By experiment, one obtains for CaMgSiO4 (monticellite) a density of 3.05 g/cm³.